Values from experiment

When Mn5(VO4)2(OH)4 (at 589 nm, least principal value) is measured, the refractive index is 1.803.

Researchers measured CaWO4 (I41/a, along c) and found that its refractive index is 1.934.

When LiNbO3 (at 500 nm, along c) is measured, the refractive index is 2.245.

Researchers measured CaFeSi2O6 (C2/c, at 589 nm, hedenbergite, natural crystal from Tunaberg, least principal value) and found that its refractive index is 1.732.

When Mg3Si2O5(OH)4 (at 589 nm, chrysotile, least principal value) is measured, the refractive index is 1.54.

When CaF2 (Fm-3m, at 198.81 nm, fluorite, in air) is measured, the refractive index is 1.4963.

Researchers measured BaSiO3 (at 589 nm, greatest principal value) and found that its refractive index is 1.678.

Researchers measured Ge35.1S64.9 (amorphous, film, at 632.8 nm, unexposed film) and found that its refractive index is 2.172.